Experimental results

Measurements on Se (melting after crystallization of amorphous material) yield a melting point of 218 °C.

By experiment, one obtains for Mg2SiO4 a melting point of 1897 °C.

By experiment, one obtains for GdAlO3 a melting point of 1940 °C.

By experiment, one obtains for TcF6 a melting point of 37 °C.

By experiment, one obtains for LiI(H2O)3 a melting point of 75.5 °C.

Measurements on Bi2O3 (P21/c, monoclinic) yield a melting point of 824 °C.

Measurements on NaNO3 (soda niter) yield a melting point of 308 °C.

Measurements on Be (hcp) yield a melting point of 1280 °C.